How wide is the band gap in K2HgSnSe4? It's 2.01 eV.

TlSn2I5 exhibits a band gap of approximately 2.14 eV.